| Compound | Band gap (eV) |
|---|---|
| Rh2Te | 0 |
| Rh3Y7 | 0 |